Values from experiment

formula & method & static permittivity \\
\hline
TlCl (long-wave electrical value) & experiment & 35 \\
Ca2NdTaO6 (ceramic, at microwave frequency) & experiment & 24 \\
Al2O3 (ceramic, at 10 GHz) & experiment & 9.6 \\
TiO2 (P42/mnm, rutile, along c) & experiment & 190 \\
Ba6Ta4TiO18 (ceramic, at microwave frequency) & experiment & 27 \\
BaTiO3 (ferroelectric perovskite, 4mm, unclamped (constant stress), along c) & experiment & 170 \\
PbNb2O6 (eps33, constant stress, poled) & experiment & 225 \\
BeO (ceramic, at 9.3 GHz, 373 K) & experiment & 6.8 \\
HIO3 (orthorhombic, free (constant stress), along b) & experiment & 8 \\
Li0.485Co0.03Fe2.485O4 (ceramic, spinel, at 15 MHz, sintered at 850 C) & experiment & 14 \\
NaCl (10 kHz to 25 GHz, 298 K) & experiment & 5.9 \\
B (R-3m, β-B, at 0.5 MHz) & experiment & 13 \\